C (diamond, 298 K) by measurement -> unit cell a = 3.56 Å
FeNbO4 (P42/mnm, rutile) by measurement -> unit cell a = 4.68 Å, c = 3.05 Å
Na6Mg2SO4(CO3)4 (tychite) by measurement -> unit cell a = 13.9 Å
Pb4Na4Bi2(PO4)6 (P63/m, apatite) by measurement -> unit cell a = 9.657 Å, c = 7.079 Å
TbAl3(BO3)4 (monoclinic C2/c) by measurement -> unit cell a = 7.22 Å, b = 9.312 Å, c = 11.072 Å
CsCl (CsCl type) by measurement -> unit cell a = 4.118 Å
KNdO2 (R-3m, powder, α-NaFeO2 type) by measurement -> unit cell a = 3.59 Å, c = 18.65 Å
K40Al40Si44O168(H2O)86 (powder, zeolite Q, tetragonal, hydrated, cell dimensions uncertain) by measurement -> unit cell a = 13.5 Å, c = 35.2 Å
Y2.7La0.15Bi0.15Ga0.9Fe4.1O12 (Ia-3d, garnet) by measurement -> unit cell a = 12.385 Å
Nd2WO6 (monoclinic, scheelite-related) by measurement -> unit cell a = 15.92 Å, b = 11.39 Å, c = 5.508 Å
TiCr2 (Fd-3m, C15, Ti positions partly replaced by Cr) by measurement -> unit cell a = 6.93 Å
GeSnS3 (stangersite, monoclinic) by measurement -> unit cell a = 7.27 Å, b = 10.197 Å, c = 6.846 Å
K2HfF6 (orthorhombic) by measurement -> unit cell a = 6.89 Å, b = 11.4 Å, c = 6.58 Å
KBr by measurement -> unit cell a = 6.578 Å
Na0.8Ca2.82Al5.6Si10.4O32(H2O)12.08 (I-4m2, powder, garronite) by measurement -> unit cell a = 9.927 Å, c = 10.303 Å
Er(OH)3 (hexagonal) by measurement -> unit cell a = 6.225 Å, c = 3.51 Å